{"formula": "FeSi (P213, FeSi type (B20))", "source": "experimental", "unit cell": "a = 4.476 Å"}
{"formula": "CuEu2S3 (Pnam setting)", "source": "experimental", "unit cell": "a = 10.347 Å, b = 12.863 Å, c = 3.954 Å"}
{"formula": "YF3 (orthorhombic)", "source": "experimental", "unit cell": "a = 6.365 Å, b = 6.857 Å, c = 4.392 Å"}
{"formula": "BaTiO3 (cubic, phase stable 120 to 1330 C)", "source": "experimental", "unit cell": "a = 4.009 Å"}
{"formula": "HgAl2S4 (tetragonal, chalcopyrite type)", "source": "experimental", "unit cell": "c = 10.192 Å"}
{"formula": "Nb6Ni16Si7 (Fm-3m, G phase, Mg6Mn23 type)", "source": "experimental", "unit cell": "a = 11.24 Å"}
{"formula": "Cu0.955Mn0.045 (powder, α, 303 K)", "source": "experimental", "unit cell": "a = 3.633 Å"}
{"formula": "Al63.6Pd30.2Fe6.2 (Fm-3, γ, 1/0 cubic approximant, doubled cubic cell)", "source": "experimental", "unit cell": "a = 15.519 Å"}
{"formula": "Hg2Ni2F6S (Fd-3m, pyrochlore)", "source": "experimental", "unit cell": "a = 10.708 Å"}
{"formula": "HoPd2Ge (YPd2Si type)", "source": "experimental", "unit cell": "a = 7.318 Å, b = 7.036 Å, c = 5.553 Å"}
{"formula": "Ca10.042P5.952O26.1H2.292 (hydroxyapatite)", "source": "experimental", "unit cell": "a = 9.408 Å, c = 6.889 Å"}
{"formula": "FeAlPO5 (monoclinic)", "source": "experimental", "unit cell": "b = 10.528 Å"}
{"formula": "NiTl (P63/mmc, NiAs type, 298 K)", "source": "experimental", "unit cell": "a = 4.426 Å, c = 5.535 Å"}
{"formula": "Fe13.6Mn3.4Gd2 (R-3m, powder, Th2Zn17 type)", "source": "experimental", "unit cell": "a = 8.532 Å, c = 12.435 Å"}
{"formula": "PrSi2 (GdSi2 type, along a)", "source": "experimental", "unit cell": "a = 4.2 Å"}
{"formula": "Co (alpha, face-centered cubic)", "source": "experimental", "unit cell": "a = 3.537 Å"}